Laboratory data

composition, source, defect level below the conduction band [eV]
"Si (double acceptor level, for divacancy)", measured, 0.23
"Si (donor, optical ionization energy, for Mg)", measured, 0.107
"GaAs (donor, for S, 4 K)", measured, 0.006
"Si (n-type, thermal activation energy for electron emission, T^2-corrected, for defect containing two Se atoms)", measured, 0.19
"Al0.5Ga0.5As (film, dominant deep level, O-doped MBE layer, for O)", measured, 0.64
"GaN (N-vacancy-related, compatible with extended defects, for N vacancy)", measured, 0.19
"GaAs (simple donor, ionization energy, for S)", measured, 0.006
"Si (donor, ionization energy, for Sb)", measured, 0.039
"Si (deep acceptor, approximate value, irradiated n-type low-oxygen silicon, for phosphorus-vacancy pair)", measured, 0.4
"Ge (second acceptor level (2-/-) of E centre, enthalpy of ionisation, corrected for capture barrier, for Sb-vacancy pair)", measured, 0.295
Si (for K), measured, 0.04
"C (Fd-3m, diamond, donor, aggregated nitrogen, type IaA, for N aggregate)", measured, 4
"C (Fd-3m, diamond, donor, single substitutional N, type Ib, for N)", measured, 1.7
"Si (double donor, neutral charge state Te0, substitutional, for Te)", measured, 0.2
Si (for Sc), measured, 0.27
"GaAs (for Cr, 300 K)", measured, 0.56